Laboratory data

formula, source, work function [eV]
Rh ((111) face), lab-measured, 5.4